Values from experiment

[measured] NaB5O8(H2O)5 (at 589 nm, sborgite, middle principal value): refractive index = 1.438
[measured] FePO4 (at 589 nm, greatest principal value): refractive index = 1.77